Q: What defect level above the valence band has been measured for SiC (P63mc, film, 4H, acceptor; value depends on assumed temperature dependence of capture cross section, for Al)?
A: 0.2 eV.

Q: What defect level above the valence band has been measured for Si (labelled D (electron trap), implanted impurity, for Ba)?
A: 0.45 eV.

Q: What defect level above the valence band has been measured for GaP (F-43m, zincblende, shallow acceptor, Ga site, for Cd)?
A: 0.1 eV.

Q: What defect level above the valence band has been measured for InSb (F-43m, zincblende, acceptor, for Cd)?
A: 0.01 eV.

Task: give the experimental result for Si (substitutional, acceptor, 0/- transition, thermal activation energy, for Cu).
Answer: defect level above the valence band 0.48 eV

Task: give the experimental result for InP (acceptor (-/0), substitutional on cation site, for Fe).
Answer: defect level above the valence band 0.8 eV

Task: give the experimental result for GaAs (acceptor, extrapolated to 0 K, for Cr).
Answer: defect level above the valence band 0.79 eV

Task: give the experimental result for InP (for Co).
Answer: defect level above the valence band 0.24 eV

Task: give the experimental result for GaAs (film, hole trap, thermal emission activation energy, MBE layer, for Fe).
Answer: defect level above the valence band 0.52 eV

Q: What defect level above the valence band has been measured for GaP (F-43m, acceptor, for Ge)?
A: 0.27 eV.

Task: give the experimental result for Si (Al-doped p-type, one of two bistable pair configurations, assignment tentative, for Fe-Al pair).
Answer: defect level above the valence band 0.13 eV

Q: What defect level above the valence band has been measured for Ge (double acceptor, first ionization, for Ni)?
A: 0.22 eV.

Q: What defect level above the valence band has been measured for Ge (acceptor, first of three levels, for Au)?
A: 0.16 eV.

Q: What defect level above the valence band has been measured for GaP (donor, for V)?
A: 0.2 eV.

Q: What defect level above the valence band has been measured for Ge (Fd-3m, diamond, acceptor, for Al)?
A: 0.01 eV.

Task: give the experimental result for Ag2Ga2SiSe6 (acceptor, from extrinsic photoconductivity maximum, for cation vacancy).
Answer: defect level above the valence band 0.56 eV